- SiC (P63mc, 6H, donor, nitrogen concentration about 6e16 cm-3, for N): defect level below the conduction band (measured) 0.095 eV
- Si (acceptor, 0/-, substitutional, for Mn): defect level below the conduction band (measured) 0.43 eV
- SiC (R3m, 330R, donor, thermal ionization energy at nitrogen concentration about 3e18 cm-3, for N): defect level below the conduction band (measured) 0.06 eV
- Si (acceptor, interstitial, for Ti): defect level below the conduction band (measured) 0.08 eV
- Si (level E178, fast-diffusing, for Hf): defect level below the conduction band (measured) 0.39 eV
- SiC (P63mc, 4H, single acceptor (-/0), cubic site, Z2, approximate, for C vacancy): defect level below the conduction band (measured) 0.45 eV
- Si (acceptor, interstitial V, n-type Si, for V): defect level below the conduction band (measured) 0.21 eV
- Si (ion-implanted, for V): defect level below the conduction band (measured) 0.49 eV
- Si (minority-carrier trap, p-type Czochralski Si, for oxygen precipitate): defect level below the conduction band (measured) 0.41 eV
- GaAs (F-43m, zincblende, deep donor, semi-insulating GaAs, for EL2 (As antisite complex)): defect level below the conduction band (measured) 0.75 eV
- Si (for vacancy-arsenic pair): defect level below the conduction band (measured) 0.46 eV
- TiO2 (film, optical peak energy, N-doped film, tentatively singly charged vacancy, for O vacancy, 300 K): defect level below the conduction band (measured) 1.2 eV
- Si (level E81, fast-diffusing, for Hf): defect level below the conduction band (measured) 0.15 eV
- Si (electron trap, Fe-related, slow cooled, float-zone, for Fe): defect level below the conduction band (measured) 0.21 eV
- Si (donor, for Bi): defect level below the conduction band (measured) 0.071 eV
- Si (near Si-SiO2 interface, B-implanted and electron-irradiated, for phosphorus-vacancy pair (E center)): defect level below the conduction band (measured) 0.4 eV
- Si (acceptor, after irradiation, for phosphorus-vacancy pair (E-center)): defect level below the conduction band (measured) 0.45 eV
- Si (for vacancy): defect level below the conduction band (measured) 0.09 eV
- C (Fd-3m, film, diamond, donor, thermal activation energy, P-doped 8.9e16 cm-3, for P): defect level below the conduction band (measured) 0.57 eV
- Si (E centre, B-implanted and 12 MeV electron-irradiated Si-SiO2 structure, for phosphorus-vacancy pair): defect level below the conduction band (measured) 0.4 eV
- Si (quenched, float zone, for Fe): defect level below the conduction band (measured) 0.35 eV
- Si (donor, substitutional, for As): defect level below the conduction band (measured) 0.054 eV
- Si (acceptor, interstitial Cr, substitutional Zn, for Cr-Zn pair): defect level below the conduction band (measured) 0.1 eV
- GaP (isoelectronic electron trap, Zn on Ga site and O on P site, for Zn-O nearest-neighbour pair): defect level below the conduction band (measured) 0.3 eV